Zr97Y6O203 (ceramic, tetragonal, 3 mol% Y2O3) | measured | thermal conductivity 3.5 W/(m K)
Ge (400 K) | measured | thermal conductivity 43.3 W/(m K)
Cu (1000 K) | measured | thermal conductivity 352 W/(m K)
Os (P63/mmc, hcp) | measured | thermal conductivity 91.67 W/(m K)
C (graphite, 1273 K) | measured | thermal conductivity 62.8 W/(m K)
C (graphite, highly oriented pyrolytic graphite, along c, 298 K) | measured | thermal conductivity 10 W/(m K)
H2O (ice, close to melting point, approximate, 273 K) | measured | thermal conductivity 2.2 W/(m K)
LaCrO3 (ceramic, approximate typical value, dense, fine-grained, 1273 K) | measured | thermal conductivity 3.8 W/(m K)
BaAl2Si2O8 (celsian, 1673 K) | measured | thermal conductivity 2.9 W/(m K)
SiO2 (amorphous, quartz fibre) | measured | thermal conductivity 1.1 W/(m K)
Be (373 K) | measured | thermal conductivity 138 W/(m K)
Al2O3 (ceramic, purity 99-99.7%) | measured | thermal conductivity 30.4 W/(m K)
GaP (3.6e+17 carriers per cm³, S-doped n-type, as-grown, undeformed, along [-110], 47.045 K) | measured | thermal conductivity 726 W/(m K)
Sb (293 K) | measured | thermal conductivity 22.53 W/(m K)
CsBi4Te6 (total, SbI3-doped p-type, along perpendicular to b) | measured | thermal conductivity 0.6 W/(m K)
TiC (typical value, 1473.2 K) | measured | thermal conductivity 40 W/(m K)
Ge (1e+14 carriers per cm³, Cu-doped, 77 K) | measured | thermal conductivity 300 W/(m K)
Pb (173 K) | measured | thermal conductivity 40.7 W/(m K)
BaGa2Sb2 | measured | thermal conductivity 1.3 W/(m K)
LiNbO3 | measured | thermal conductivity 4.18 W/(m K)
ZnSb (p-type, 473 K) | measured | thermal conductivity 1.6 W/(m K)
Sb (800 K) | measured | thermal conductivity 20 W/(m K)
CeO2 (ceramic, technical insulator ceramic, not fully dense, 300 K) | measured | thermal conductivity 12 W/(m K)
Si3N4 (ceramic, commercial dense grade N400, 373 K) | measured | thermal conductivity 17 W/(m K)
Ge (298 K) | measured | thermal conductivity 54.4 W/(m K)
U (298 K) | measured | thermal conductivity 25.121 W/(m K)
C (Fd-3m, diamond, type I, 194 K) | measured | thermal conductivity 1450 W/(m K)
SiO2 (quartz, approximate value for the rock-forming mineral) | measured | thermal conductivity 7.1 W/(m K)
CsI (332 K) | measured | thermal conductivity 1.09 W/(m K)
Fe2V0.9W0.1Al (polycrystal, lattice part, 300 nm grains) | measured | thermal conductivity 3.3 W/(m K)
Al2O3 (ceramic, structural ceramic) | measured | thermal conductivity 15 W/(m K)
LiH (in inert gas, 523 K) | measured | thermal conductivity 5.23 W/(m K)